Ca2Al2SiO6(OH)2 (I-43m, bicchulite, synthetic, specific gravity) | measured | density 2.8 g/cm³
SiC (P63mc, 6H) | measured | density 3.2 g/cm³